{"formula": "PbMg0.2233Nb0.4467Ti0.33O3 (domain-engineered multidomain, (001) cut, macroscopic 4mm, 298 K)", "source": "experimental", "piezoelectric coefficient e33 [C/m²]": 20}
{"formula": "Na0.5K0.5NbO3 (ceramic, poled, 298 K)", "source": "experimental", "piezoelectric coefficient e33 [C/m²]": 9.8}
{"formula": "Pb0.988(Ti0.48Zr0.52)0.976Nb0.024O3 (ceramic, poled)", "source": "experimental", "piezoelectric coefficient e33 [C/m²]": 16}
{"formula": "PbNb2O6 (ceramic, 333 K)", "source": "experimental", "piezoelectric coefficient e33 [C/m²]": 3.3}